Experimental results

compound	longitudinal speed of sound (measured) [km/s]
(Fe0.17Mg0.72Ca0.11)3Al2Si3O12 (Ia-3d, garnet, along [110])	8.6
FeBO3 (trigonal, Hill average of single-crystal stiffnesses, 298 K)	9.4
SiC (ceramic, α, 1% voids, 3.177 g/cm3)	12
Y3Al5O12 (Ia-3d, garnet, along [001])	8.6